## TiO2 (P42/mnm, rutile)
Measured results
work function: 4.6 eV

## Zr
Measured results
work function: 3.93 eV

## TiN
Measured results
work function: 4.6 eV

## Zn (293 K)
Measured results
work function: 4.31 eV

## Fe (mean of several measurements)
Measured results
work function: 4.36 eV

## Ag
Measured results
work function: 4.4 eV

## VB2 (probably effective work function)
Measured results
work function: 3.88 eV

## Zn (approximate)
Measured results
work function: 4.27 eV